[measured] Si0.9Ge0.1 (film, strained epitaxial layer on Si): band gap = 1.1 eV